compound & method & defect level above the valence band [meV] \\
\hline
Ge (occupation limit of neutral amphoteric dislocation band, deformed p-type, for dislocation) & experiment & 90 \\
GaP (2.1e+16 carriers per cm³, acceptor, thermal, compensating donors 1.1e16 cm-3, for C) & experiment & 49 \\
GaAs (acceptor, As site, low temperature, for Ge) & experiment & 40 \\
GaP (acceptor, for Cu, 4 K) & experiment & 530 \\